Values from experiment

formula & method & diffusion coefficient [cm²/s] \\
\hline
Pb (initial concentration 2 at% Mg, for Mg, 543 K) & experiment & 1.3e-09 \\
Cu0.971In0.029 (intrinsic diffusion coefficient, for In, 970 K) & experiment & 1.25e-10 \\
GaAs (approximate, for Cu, 1073 K) & experiment & 4e-06 \\
Mg (for La, 847 K) & experiment & 1.18e-08 \\
Fe (α, for Fe, 1073 K) & experiment & 4e-12 \\
Si (amorphous, for B, 473 K) & experiment & 6e-18 \\
NiS (P63/mmc, NiAs type, self-diffusion, perpendicular to cleavage plane, for S, along c, 1153 K) & experiment & 3.5e-11 \\
CoSi2 (polycrystal, volume diffusion, bulk sample with grains over 1 mm, for B, 973 K) & experiment & 4e-13 \\
Fe (Fm-3m, γ, dilute solid solution, for N, 1223 K) & experiment & 6.5e-08 \\
Fe (Fm-3m, γ (fcc), <3 wt% W, for W, 1553 K) & experiment & 3.7e-10 \\
Si (approximate value, for Ca, 1373 K) & experiment & 6e-14 \\
CdTe (interdiffusion, metal saturated, extrapolated to pure compound, for Hg, 723 K) & experiment & 2e-14 \\